Experimental results

| formula | resistivity [μΩ cm], experimental |
|---|---|
| Rb (printed as conductivity, 273 K) | 12 |
| Sn (tetragonal, 291 K) | 11 |
| TaSi2 (film, co-sputtered, annealed at ≤1000 C) | 50 |
| Ta (bcc, 298 K) | 12 |
| Mn (P4132, β, approximate value, 273 K) | 91 |
| Ta (bcc, 273 K) | 13 |
| Al (fcc) | 2.5 |
| Al (printed as electrical conductivity, 293 K) | 2.8 |
| Cu3Al2 | 13 |
| V | 20 |
| Au0.087Pd0.913 (15 wt% Au, 100 K) | 8.5 |
| Zn (291 K) | 6.1 |